Reported measurements

## Al2(UO2)(PO4)2(OH)2(H2O)8 (furongite, triclinic, calculated from X-ray cell)
Lab-measured results
density: 2.75 g/cm³

## Mn (δ, 1519 K)
Lab-measured results
density: 6.11 g/cm³

## Mn2SiO4 (tephroite)
Lab-measured results
density: 4.11 g/cm³

## CuO (C2/c, tenorite, 299 K)
Lab-measured results
density: 6.509 g/cm³

## Bi (298 K)
Lab-measured results
density: 9.79 g/cm³

## RhP3 (Im-3, skutterudite, 298 K)
Lab-measured results
density: 5.05 g/cm³

## NH4BF4 (barberiite, orthorhombic)
Lab-measured results
density: 1.86 g/cm³

## HoI3 (hexagonal)
Lab-measured results
density: 5.4 g/cm³